Experimental results

formula, source, formation enthalpy [kJ/mol]
"Cu3P (Cu3As type, hexagonal, from red phosphorus)", experimental, -138.9
Ni(NO3)2 (298 K), experimental, -430
FeBr3 (298 K), experimental, -265.9
"UN1.73 (α, 298.15 K)", experimental, -398.5
"WC (P-6m2, hexagonal Bh (WC type), 298 K)", experimental, -40.2
LiI(H2O)2 (298 K), experimental, -890.4
"Ca4Al2(CO3)(OH)12(H2O)5 (AFm, 298 K)", experimental, -8250
Tl2CO3 (298.15 K), experimental, -699.6
"Na2Te (cubic, 298 K)", experimental, -353
Sb2S3 (stibnite), experimental, -160
Mn2TiO4 (298 K), experimental, -1750
U3O8 (298 K), experimental, -3579.7
WSi2, experimental, -91.8
"Ho2O3 (Ia-3, C-type cubic (bixbyite), 298 K)", experimental, -1900
"Al2O3 (α-corundum, 298 K)", experimental, -1675.3
KClO4 (298.15 K), experimental, -433.75
WO2.90 (298.15 K), experimental, -818.4
Mn2O3 (298 K), experimental, -958.36
"InN (P63mc, wurtzite, 298 K)", experimental, -17.6
"Na3AlF6 (monoclinic, 298.15 K)", experimental, -3317
PrH2.85, experimental, -235.6
Cu2O (298 K), experimental, -170.1
Cs2S (298 K), experimental, -359.8
"CdSb (orthorhombic, 298 K)", experimental, -14.4
K2PdCl6 (298 K), experimental, -1187
"CuS (P63/mmc, covellite, 298 K)", experimental, -50.6
"RuSe2 (weighted average of second- and third-law evaluations, 298.15 K)", experimental, -175.3
"TlI (II, 298 K)", experimental, -124
Yb(NO3)3(H2O)5 (pentahydrate), experimental, -2717.1
Nb2C (298 K), experimental, -194.97
"Li2SO4(H2O) (P21, 298.15 K)", experimental, -1736
"CaC2 (I4/mmm, tetragonal C11, 298 K)", experimental, -62.7